Experimental results

Na4Sc2Ge4O13 | experimental | unit cell a = 14.3 Å, b = 5.46 Å, c = 14.65 Å
NaErSe2 (R-3m, α-NaFeO2 type, hexagonal axes) | experimental | unit cell a = 4.091 Å, c = 20.8 Å
YRu4B4 (I41/acd, 293 K) | experimental | unit cell a = 7.443 Å, c = 14.99 Å
Rb4P4O12(H2O)4 (P41) | experimental | unit cell a = 9.163 Å, c = 21.356 Å